Values from experiment

Experiment gives Si (n-type, approximate value, with CoSi) a Schottky barrier for electrons of 0.68 eV.